Experimental results

V2AsC (211 MAX phase, calorimetric) | lab-measured | Debye temperature 444 K
Yb (elastic, 298 K) | lab-measured | Debye temperature 113.6 K
Fe (from low-temperature T^3 heat capacity, calorimetric) | lab-measured | Debye temperature 464 K
Fe2SiO4 (Fd-3m, spinel, from heat capacity at 350-700 K, calorimetric) | lab-measured | Debye temperature 781 K
Hf (calorimetric, 8.26 K) | lab-measured | Debye temperature 240 K
Al (from T^3 law at very low T, calorimetric) | lab-measured | Debye temperature 419 K
HfNbTaTiV (bcc) | lab-measured | Debye temperature 225 K
ZnO (P63mc, wurtzite, low-temperature limit, calorimetric) | lab-measured | Debye temperature 416 K